Values from experiment

formula, source, refractive index
"Al0.1Ga0.9N (P63mc, film, at 600 nm, wurtzite, in the basal plane)", experimental, 2.35